Measured properties

According to lab measurements, Mn (polycrystal, 1100 K) has a Seebeck coefficient of 3 μV/K. In the laboratory, ZnSb (polycrystal, 4.9e+18 carriers per cm³, Sn-doped, p-type) shows a Seebeck coefficient of 250 μV/K. According to lab measurements, Yb (1000 K) has a Seebeck coefficient of 12.3 μV/K. In the laboratory, Mn1.6V1.4O4 (Fd-3m, spinel, p-type, hole concentration x per formula unit Mn(1+x)V(2-x)O4, 313 to 353 K) shows a Seebeck coefficient of 99 μV/K. According to lab measurements, Cd84Yb16 (quasicrystal, 298 K) has a Seebeck coefficient of 16 μV/K. According to lab measurements, Cu (Fm-3m, fcc) has a Seebeck coefficient of 1.7 μV/K. In the laboratory, Al13Co4 (orthorhombic o-Al13Co4, along b, 300 K) shows a Seebeck coefficient of -17.1 μV/K. According to lab measurements, UAl2 (high temperature) has a Seebeck coefficient of 40 μV/K. In the laboratory, YBa2Cu3O7 (approximate, along c, 300 K) shows a Seebeck coefficient of 10 μV/K. According to lab measurements, Rh (500 K) has a Seebeck coefficient of 0.5 μV/K. According to lab measurements, GaSb (1e+17 carriers per cm³, p-type, 300 K) has a Seebeck coefficient of 558 μV/K. According to lab measurements, ZrSi2 has a Seebeck coefficient of 15.95 μV/K. According to lab measurements, Cd (273 K) has a Seebeck coefficient of 2.56 μV/K. According to lab measurements, Tl2Ba2Ca0.8Y0.2Cu1.96Co0.04O8 (ceramic, Tl-2212, nominal cations, 300 K) has a Seebeck coefficient of 23 μV/K. According to lab measurements, V5Ge3 has a Seebeck coefficient of -3.3 μV/K. According to lab measurements, Na (273 K) has a Seebeck coefficient of -5.1 μV/K. According to lab measurements, Na1.5Co2O4 (polycrystal) has a Seebeck coefficient of 104 μV/K. In the laboratory, YSi2 shows a Seebeck coefficient of -1 μV/K. According to lab measurements, Cs has a Seebeck coefficient of 0.2 μV/K. In the laboratory, Tl2Ba2CaCu2O8 (Tl-2212, approximate, along c, 298 K) shows a Seebeck coefficient of 30 μV/K. In the laboratory, HgBa2CaCu2O6 (Hg-1212, as grown, oxygen content 6+delta, approximate peak value, 140 K) shows a Seebeck coefficient of 12 μV/K. In the laboratory, Rh (100 K) shows a Seebeck coefficient of 0.8 μV/K. In the laboratory, Au (Fm-3m, fcc) shows a Seebeck coefficient of 1.72 μV/K. In the laboratory, Be (223 K) shows a Seebeck coefficient of -3.1 μV/K.